Ni | experimental | heat capacity 26 J/(mol K)
C (Fd-3m, diamond, type IIa, 300 K) | experimental | heat capacity 6.1 J/(mol K)
Tb (column labelled Cv in source, 298 K) | experimental | heat capacity 29 J/(mol K)
KAlSi3O8 (microcline, 295 K) | experimental | heat capacity 186 J/(mol K)